Values from experiment

According to lab measurements, RbMnCl3(H2O)2 (P-1, β, calculated from unit cell) has a density of 2.6 g/cm³.
In the laboratory, USi2 (α, tetragonal) shows a density of 9 g/cm³.
According to lab measurements, Au2Bi (Fd-3m, cubic) has a density of 15 g/cm³.
According to lab measurements, K2(UO2)2(VO4)2(H2O)3 (carnotite, from specific gravity) has a density of 4.7 g/cm³.
In the laboratory, FeCO3 (siderite, specific gravity of mineral) shows a density of 4 g/cm³.
According to lab measurements, ErH2 (Fm-3m, fluorite) has a density of 8.4 g/cm³.
In the laboratory, K2Mo3O10 (C2/c, experimental density) shows a density of 3.6 g/cm³.
In the laboratory, AgAlSe2 (I-42d, chalcopyrite) shows a density of 5.1 g/cm³.
According to lab measurements, SrFeO3 (perovskite, from unit-cell volume) has a density of 5.5 g/cm³.
According to lab measurements, Os (291 K) has a density of 22 g/cm³.
According to lab measurements, (NPCl2)4 (P42/n) has a density of 2.2 g/cm³.
According to lab measurements, MgCl2 (chloromagnesite, given as specific gravity) has a density of 2.3 g/cm³.
According to lab measurements, Nd (hcp, 293 K) has a density of 7 g/cm³.
According to lab measurements, Li2CrO4 (R-3, phenacite structure) has a density of 2.4 g/cm³.
According to lab measurements, Pt0.552Rh0.448 (composition converted from weight percent) has a density of 18 g/cm³.
According to lab measurements, B (crystalline, 298 K) has a density of 2.3 g/cm³.